## TiC ((100) face)
Experimental results
work function: 3.8 eV

## Cr (film, metal gate)
Experimental results
work function: 4.5 eV

## Au ((110) face, fcc)
Experimental results
work function: 5.37 eV

## Pt (Fm-3m, fcc)
Experimental results
work function: 5.27 eV